Values from experiment

## Cu2O
Measured results
formation enthalpy: -43.8 kcal/mol

## LaI3 (α, 298 K)
Measured results
formation enthalpy: -167.4 kcal/mol

## CoS (P63/mmc, NiAs type)
Measured results
formation enthalpy: -20 kcal/mol

## Nd2S3 (298 K)
Measured results
formation enthalpy: -269 kcal/mol

## CePO4 (P21/c, monazite)
Measured results
formation enthalpy: -464.6 kcal/mol

## Ni5P2 (298 K)
Measured results
formation enthalpy: -104.24 kcal/mol

## As2O3
Measured results
formation enthalpy: -147.9 kcal/mol

## HfO2 (298 K)
Measured results
formation enthalpy: -271.5 kcal/mol

## TaN (hexagonal, 298 K)
Measured results
formation enthalpy: -60.3 kcal/mol

## Al2O3 (δ, 298 K)
Measured results
formation enthalpy: -398 kcal/mol

## AgCN (precipitated, described as amorphous)
Measured results
formation enthalpy: 31.41 kcal/mol

## Tl2O (298 K)
Measured results
formation enthalpy: -40 kcal/mol

## TiN (298 K)
Measured results
formation enthalpy: -80.4 kcal/mol

## K2Se(H2O)19 (298 K)
Measured results
formation enthalpy: -1417 kcal/mol

## TaC (298.15 K)
Measured results
formation enthalpy: -34.1 kcal/mol

## LaN (298 K)
Measured results
formation enthalpy: -71.5 kcal/mol

## ZnSb (298 K)
Measured results
formation enthalpy: -3.6 kcal/mol

## CuI (from solid iodine)
Measured results
formation enthalpy: -16.26 kcal/mol

## In5S6 (298 K)
Measured results
formation enthalpy: -185 kcal/mol

## TiN (Fm-3m, NaCl type)
Measured results
formation enthalpy: -81 kcal/mol

## CsN3 (298 K)
Measured results
formation enthalpy: -2.4 kcal/mol

## TaSi2 (298 K)
Measured results
formation enthalpy: -28.466 kcal/mol

## KClO4 (298 K)
Measured results
formation enthalpy: -103.2 kcal/mol

## Be3N2 (298 K)
Measured results
formation enthalpy: -135 kcal/mol